Measured properties

| composition | piezoelectric coefficient d23 [pC/N], experimental |
|---|---|
| Li2SO4(H2O) (left crystal, Y parallel b, Z parallel c) | -1.7 |